NaCl (100 K) by measurement -> thermal conductivity 24 W/(m K)